Measured properties

| formula | density [g/cm³], experimental |
|---|---|
| MnS (alabandite (α), 298 K) | 4.0546 |
| CaO (Fm-3m, rock salt, 298 K) | 3.342 |
| Al2O3 (ruby, doped with 1 at% Cr) | 3.98 |
| ThS | 9.5 |
| As (gray, hexagonal-rhombohedral, 287 K) | 5.727 |
| Pu2Si3 (P6/mmm, pseudo AlB2 type, from X-ray cell) | 8.77 |
| Ca2B5O9Cl(H2O) (Cc, hilgardite-4M) | 2.67 |
| Mg2B6O11(H2O)15 (kurnakovite) | 1.85 |
| KCrO3Cl (monoclinic, 312 K) | 2.497 |
| Ba3S(GeOS3) (orthorhombic, calculated from X-ray cell) | 4.438 |
| As2O3 (P21/c, claudetite, 298 K) | 4.1863 |
| OsP2 (orthorhombic) | 9.47 |
| BeAl2O4 (Pnma, chrysoberyl) | 3.8 |
| Se (amorphous, red amorphous, printed as specific gravity, 298 K) | 4.26 |
| Al (printed as specific gravity) | 2.6989 |
| PuB2 (hexagonal, theoretical density) | 12.81 |